[measured] Ce (Fm-3m, fcc, low-temperature, collapsed phase below -150 C): unit cell = a = 4.85 Å
[measured] PbBi4Te7 (cell with tripled c axis): unit cell = a = 4.44 Å
[measured] BaPr2S4 (I-43d, Th3P4 type): unit cell = a = 8.817 Å
[measured] Na2Mg(CO3)2 (R-3, eitelite): unit cell = a = 4.942 Å, c = 16.406 Å
[measured] RhNbO4 (P42/mnm, C4 (rutile) type): unit cell = a = 4.7 Å, c = 3.02 Å
[measured] Na12Ca12Mg11Al59Si133O384(H2O)235 (faujasite): unit cell = a = 24.67 Å
[measured] Sm0.9Zr0.1Fe10Si2 (I4/mmm, powder, ThMn12 type, nominal composition): unit cell = a = 8.439 Å, c = 4.754 Å
[measured] FeB (FeB type, Pbnm setting): unit cell = a = 4.061 Å, b = 5.506 Å, c = 2.952 Å
[measured] PbCO3 (cerussite): unit cell = a = 5.173 Å, b = 8.48 Å, c = 6.13 Å
[measured] GeP (SiAs type): unit cell = a = 15.14 Å, b = 3.638 Å, c = 9.19 Å
[measured] CuEr3GeS7 (hexagonal): unit cell = a = 9.742 Å
[measured] KAlSiO4 (synthetic, orthorhombic): unit cell = a = 9.01 Å, b = 15.67 Å, c = 8.57 Å